Laboratory data

Hf (hexagonal, 300 K) was studied experimentally, and its resistivity equals 32.1 μΩ cm.
As measured, Au (200 K) is found to have a resistivity of 1.44 μΩ cm.
As measured, Co67Ni3Fe4Mo2B12Si12 (amorphous) is found to have a resistivity of 135 μΩ cm.
Nb (bcc, 293 K) was studied experimentally, and its resistivity equals 15.2 μΩ cm.